Measured properties

According to lab measurements, CuCl2 (C2/m, 298 K) has a formation enthalpy of -206 kJ/mol. In the laboratory, FeI2 (298 K) shows a formation enthalpy of -105 kJ/mol. According to lab measurements, MgGa (referred to solid Mg and solid Ga) has a formation enthalpy of -26 kJ/mol. In the laboratory, Nd(BrO3)3(H2O)9 (298.15 K) shows a formation enthalpy of -3580 kJ/mol. In the laboratory, CaAl2Si2O8 (anorthite, 298.15 K) shows a formation enthalpy of -4230 kJ/mol. In the laboratory, MnCO3 (hexagonal) shows a formation enthalpy of -894 kJ/mol. According to lab measurements, In2Te3 (cubic) has a formation enthalpy of -191 kJ/mol. In the laboratory, UO2TeO3 (schmitterite, 298.15 K) shows a formation enthalpy of -1610 kJ/mol. According to lab measurements, NH4HSe (298.15 K) has a formation enthalpy of -132 kJ/mol. According to lab measurements, ZnSe (α, second-law evaluation, uncertainty 13, 298.15 K) has a formation enthalpy of -158 kJ/mol. According to lab measurements, SbBr3 (P212121, 298 K) has a formation enthalpy of -260 kJ/mol. According to lab measurements, CaBr2 (298.15 K) has a formation enthalpy of -684 kJ/mol.